Values from experiment

compound, source, refractive index
"NH4ClO4 (at 589 nm, solid, orthorhombic)", lab-measured, 1.482
"Ca3(B3O3(OH)6)2(H2O)2 (C2/c, at 589 nm, nifontovite, least principal value)", lab-measured, 1.575
"CaB6O10(H2O)4 (P21/c, at 589 nm, nobleite, greatest principal value)", lab-measured, 1.554
"As8Se92 (amorphous, infrared glass)", lab-measured, 2.48
"TiO2 (I41/amd, film, at 546 nm, anatase)", lab-measured, 2.39
"YbPO4 (at 589 nm, along c)", lab-measured, 1.853
"KFeSi3O8 (P-1, at 589 nm, Fe-microcline, synthetic, greatest principal value)", lab-measured, 1.605
"(NH4)3ZrF7 (Fm-3m, at 589 nm)", lab-measured, 1.433
"MgO (at 633 nm, cubic)", lab-measured, 1.74
"Mg3(PO4)2 (at 589 nm, middle principal value)", lab-measured, 1.544
"Ca10(PO4)6ClF (at 589 nm, in the basal plane)", lab-measured, 1.634
"Ba2NaNb5O15 (at 632.8 nm, orthorhombic, least principal value, 303 K)", lab-measured, 2.221
"RbIn(SO4)2(H2O)12 (at 486.1 nm, alum)", lab-measured, 1.4696
"CaSiO3 (wollastonite, single value, direction and wavelength not stated; mineral filler)", lab-measured, 1.63
"SiO2 (at 434.047 nm, quartz, absolute index (relative to vacuum), in the basal plane, 296 K)", lab-measured, 1.554
"Mn3Al2(SiO4)3 (at 589 nm, spessartine garnet)", lab-measured, 1.8105
"Al2SiO5 (andalusite, red light, greatest principal value)", lab-measured, 1.643
"Mg3B2O6 (Pnnm, at 589 nm, kotoite, middle principal value)", lab-measured, 1.653
"CaAl12O19 (at 589 nm, hexagonal, in the basal plane)", lab-measured, 1.759
RbBr (wavelength 1-8 um), lab-measured, 1.53
"CaTiO3 (at 589 nm, perovskite, orthorhombic, anisotropic crystal)", lab-measured, 2.38
"Pb3Ge(SO4)2(OH)6(H2O)3 (P-62c, at 589 nm, fleischerite, in the basal plane)", lab-measured, 1.747
In2O3, lab-measured, 2.1
"Li2SO4(H2O) (at 587.6 nm, greatest principal value, 298 K)", lab-measured, 1.4866